{"formula": "Pb(Ni0.33Nb0.67)O3 (perovskite)", "source": "measured", "unit cell": "a = 4.025 Å"}
{"formula": "ZnLiAs (C1)", "source": "measured", "unit cell": "a = 5.91 Å"}
{"formula": "La2(SO4)3(H2O)9 (P63/m, hexagonal)", "source": "measured", "unit cell": "a = 10.98 Å, c = 8.13 Å"}
{"formula": "Er2FeGa8 (P4/mmm, Ho2CoGa8 type)", "source": "measured", "unit cell": "a = 4.221 Å, c = 11.05 Å"}